Reported measurements

Ti (approximate value, 273 to 373 K) by measurement -> linear thermal expansion coefficient 9 10⁻⁶/K
NaCrSi2O6 (ureyite, along b, 297 to 873 K) by measurement -> linear thermal expansion coefficient 9.5 10⁻⁶/K